Experiment gives Si3N4 (ceramic, hot-pressed, representative value, 273 to 1273 K) a linear thermal expansion coefficient of 3.2 10⁻⁶/K.
Experiments find that CaMg0.7Al0.6Si1.7O6 (clinopyroxene, along a) has a linear thermal expansion coefficient of 8.1 10⁻⁶/K.
Experiment gives AgInTe2 a linear thermal expansion coefficient of 5.5 10⁻⁶/K.
Experiments find that LiCl (Fm-3m, NaCl structure, 200 K) has a linear thermal expansion coefficient of 38.4 10⁻⁶/K.
Experiment gives Co (hcp) a linear thermal expansion coefficient of 12.2 10⁻⁶/K.
Experiment gives Re (298 K) a linear thermal expansion coefficient of 7 10⁻⁶/K.
Experiments find that Er (close packed hexagonal, 298 to 773 K) has a linear thermal expansion coefficient of 10.5 10⁻⁶/K.
Experiments find that Co (hcp, 294 K) has a linear thermal expansion coefficient of 12.1 10⁻⁶/K.
Experiments find that Sn (288 K) has a linear thermal expansion coefficient of 21.8 10⁻⁶/K.
Experiment gives ZnO (along c, 300 K) a linear thermal expansion coefficient of 2.92 10⁻⁶/K.
Experiment gives Cr (473 to 673 K) a linear thermal expansion coefficient of 8.4 10⁻⁶/K.
Experiments find that Nd0.07Y0.93Ca4O(BO3)3 (along Y, 298 to 572.5 K) has a linear thermal expansion coefficient of 4.2 10⁻⁶/K.
Experiments find that Al2O3 (ceramic, 99.7% purity, 313 to 673 K) has a linear thermal expansion coefficient of 7.2 10⁻⁶/K.
Experiments find that NaI (Fm-3m, rock-salt, 6.408 K) has a linear thermal expansion coefficient of 0.141 10⁻⁶/K.
Experiments find that Ti3SiC2 (polycrystal, mean up to 1300 C, minor TiC and TiSi2 impurities) has a linear thermal expansion coefficient of 10.3 10⁻⁶/K.
Experiments find that Al2SiO5 (kyanite, mean from 25 C to 600 or 800 C (source inconsistent), along b) has a linear thermal expansion coefficient of 6.52 10⁻⁶/K.
Experiment gives La0.9Sr0.1Ga0.8Ni0.2O3 (perovskite, may include dilation from oxygen loss, 1073 to 1223 K) a linear thermal expansion coefficient of 24.2 10⁻⁶/K.
Experiments find that Re (P63/mmc, hcp, along c, 300 K) has a linear thermal expansion coefficient of 4.7 10⁻⁶/K.
Experiments find that Al2O3 (R-3c, polycrystal, α, commercial sol-gel fibre, 80 nm grains) has a linear thermal expansion coefficient of 8 10⁻⁶/K.
Experiment gives YBa2Cu3O7 (orthorhombic, oxygen content 7-delta, along a) a linear thermal expansion coefficient of 14 10⁻⁶/K.
Experiments find that WC (simple hexagonal, along c, 273 to 1073 K) has a linear thermal expansion coefficient of 4.2 10⁻⁶/K.
Experiment gives NaBr (Fm-3m, rock-salt, 2.877 K) a linear thermal expansion coefficient of 0.0033 10⁻⁶/K.
Experiments find that Zr (hcp, 293 K) has a linear thermal expansion coefficient of 5 10⁻⁶/K.
Experiments find that Al2O3 (ceramic, 99.9% alumina, 298 to 1473 K) has a linear thermal expansion coefficient of 8.6 10⁻⁶/K.